Laboratory data

## CsH2AsO4
Experimental results
ferroelectric Curie temperature: 145.4 K

## Ba2.14Li0.71Nb3.75Ta1.25O15 (tungsten bronze)
Experimental results
ferroelectric Curie temperature: 590 K

## TlS (lock-in transition from incommensurate phase)
Experimental results
ferroelectric Curie temperature: 318.6 K

## Bi0.2Pb0.8Fe0.024Co0.176Ti0.8O3 (perovskite)
Experimental results
ferroelectric Curie temperature: 898 K

## Pb0.97Ge0.03Te (approximate)
Experimental results
ferroelectric Curie temperature: 90 K

## KNbO3
Experimental results
ferroelectric Curie temperature: 701 K

## Pb4Fe2MnWO12 (perovskite)
Experimental results
ferroelectric Curie temperature: 265 K

## Pb10Fe5Nb5O30 (R3m)
Experimental results
ferroelectric Curie temperature: 388 K